| composition | elastic constant C55 [GPa], experimental |
|---|---|
| BaSO4 (barite, 298 K) | 29 |
| CaSO4 (anhydrite) | 26.5 |
| Ba2NaNb5O15 | 66 |
| Ba0.4Na0.2NbO3 (orthorhombic mm2) | 66.8 |
| Fe2SiO4 (fayalite, 360 K) | 46.05 |
| S (orthorhombic, 298 K) | 4.3 |
| KNbO3 | 25 |
| LiCsSO4 (orthorhombic, 298 K) | 15.6 |
| H2O (hexagonal ice, 250 K) | 2.88 |
| AlN (P63mc, film, wurtzite, c-axis oriented, dc magnetron sputtered on Si3N4/Si(100)) | 116 |
| Mg1.8Fe0.2SiO4 (olivine, natural San Carlos olivine, 298 K) | 77 |
| BaSO4 (barite, 298 K) | 28.1 |
| (NH4)2BeF4 (200 K) | 5.81 |
| U (orthorhombic, 298 K) | 73.4 |
| NaNO2 | 9.9 |
| Mg2SiO4 (forsterite) | 81 |
| LiGaO2 (orthorhombic, point group mm2) | 47.4 |
| H2O (hexagonal ice, 257 K) | 3.2 |
| CaCO3 (aragonite) | 25.6 |
| BaMgF4 (293 K) | 55.1 |
| HIO3 (α, constant electric field) | 20.6 |
| Ba0.4Na0.2NbO3 (mm2) | 66.8 |
| CaSO4 (orthorhombic, 298 K) | 26.53 |
| (NH4)2BeF4 (190 K) | 5.59 |
| Na2SO4 (orthorhombic) | 18 |
| ZnS (P63mc, wurtzite, 298 K) | 28.64 |
| NH4LiSO4 (295.15 K) | 9.9 |
| Mg2SiO4 (forsterite, 700 K) | 75.8 |
| Mg2SiO4 (forsterite, 300 K) | 81.5 |
| Fe2SiO4 (fayalite (olivine), adiabatic, recommended from several dynamic techniques, 298 K) | 46.5 |
| Al4SiO8 (mullite, 298 K) | 77.39 |
| CaMgSiO4 (monticellite (olivine), 298 K) | 56.5 |